Experimental results

[measured] Al (from fit to lattice spacing against temperature, 273 K): unit cell = a = 4.047 Å
[measured] SrBi4Ti4O15: unit cell = a = 5.45 Å
[measured] HgS (cinnabar, 298 K): unit cell = a = 4.149 Å, c = 9.495 Å
[measured] BaCo2V2O8 (I41/acd): unit cell = a = 12.444 Å, c = 8.415 Å
[measured] Ba0.6Dy0.4CoO3 (powder, orthorhombic, nominal oxygen content): unit cell = a = 5.52 Å, b = 5.49 Å, c = 7.55 Å
[measured] Ho2Cu2O5 (orthorhombic): unit cell = a = 12.478 Å, b = 10.813 Å, c = 3.495 Å
[measured] GaRb(SO4)2(H2O)12 (Pa-3, alum H4_13): unit cell = a = 12.22 Å
[measured] Sr(Fe0.5Ta0.5)O3 (tetragonal perovskite): unit cell = a = 3.96 Å, c = 3.981 Å
[measured] Nb0.277Ti0.463Mo0.2605 (bcc, quenched from 1100 C): unit cell = a = 3.22 Å
[measured] Ta2C (P63/mmc, Fe2N type): unit cell = a = 3.106 Å, c = 4.93 Å
[measured] PbK2P4O12 (I-4): unit cell = a = 7.434 Å, c = 10.208 Å
[measured] FeZn13 (ζ): unit cell = a = 13.424 Å, b = 7.608 Å, c = 5.061 Å
[measured] CuFe2S3 (F-43m, intermediate solid solution, cubic): unit cell = a = 5.272 Å
[measured] Mg0.8Fe2O3.3F0.7 (Fd-3m, ceramic, spinel): unit cell = a = 8.367 Å
[measured] K2MoCl6 (Fm-3m, K2PtCl6 type): unit cell = a = 9.85 Å
[measured] Al55Si7Cu25.5Fe12.5 (α, 1/1 cubic approximant): unit cell = a = 12.33 Å
[measured] Tb2O3 (hexagonal high-temperature form): unit cell = a = 3.84 Å, c = 6.13 Å
[measured] CdSnAs2 (I-42d, chalcopyrite, 300 K): unit cell = a = 6.093 Å, c = 11.936 Å
[measured] HfMn2 (P63/mmc, powder, MgZn2 type): unit cell = a = 4.995 Å, c = 8.213 Å
[measured] Cu2MnSnSe4 (tetragonal): unit cell = a = 5.762 Å
[measured] HK5(Cu4O(B20O32(OH)8))(H2O)33: unit cell = a = 16.274 Å, b = 17.996 Å, c = 13.652 Å
[measured] Li3B7O12: unit cell = a = 6.487 Å, b = 7.84 Å, c = 8.51 Å
[measured] ZnGa2O4 (Fd-3m, spinel): unit cell = a = 8.331 Å
[measured] SiO2 (high cristobalite, 573 K): unit cell = a = 7.12 Å